Experimental results

| composition | linear thermal expansion coefficient [10⁻⁶/K], measured |
|---|---|
| BaWO4 (I41/a, powder, scheelite, in the basal plane, 623 K) | 6.95 |
| Ti (hcp, 298 K) | 8.5 |
| YLiF4 (tetragonal, along c, 300 K) | 8 |
| Zr0.97Y0.06O2.03 (polycrystal, tetragonal, 293 to 1273 K) | 10.4 |
| Cr (4 K) | 0.014 |
| Pt (293 K) | 8.28 |
| Mg (polycrystal, hot-extruded, 0.78% porosity) | 26.27 |
| GaN (P63mc, 2H) | 5.6 |
| Nb0.911U0.089 (well-annealed alloy, 80Nb-20U by weight, provisional values, 900 K) | 9.2 |
| ZrB2 (bulk) | 7.5 |
| Al2O3 (ceramic, α, sintered, near theoretical density) | 7.1 |
| Xe (solid, 75 K) | 220 |
| (Mo0.296Nb0.704)5Si3 (I4/mcm, powder, W5Si3 type, along a, 293 to 673 K) | 8.5 |
| Ag (fcc, 293 to 373 K) | 19.6 |
| CaCO3 (calcite, in the basal plane, 273 to 373 K) | -6 |
| Fe3C (293 to 973 K) | 13.2 |
| Pt (373 K) | 9.2 |
| TaB2 (P6/mmm, AlB2 type) | 5.12 |
| U (α, mean over α stability range, along b) | -8.73 |
| FeTiO3 (R-3, ilmenite, mean, heating to 1050 C, along a) | 10.1 |
| In (tetragonal, mean value) | 33 |
| MgO (ceramic, mean up to the upper temperature) | 15.1 |
| Cu0.854Zn0.146 (15 wt% Zn) | 18.5 |
| Al2O3 (ceramic, 99 wt% Al2O3, 298 to 573 K) | 6.8 |